Laboratory data

- Al0.8Ga0.2N (donor, approximate activation energy in doped layers, for Si): defect level below the conduction band (measured) 50 meV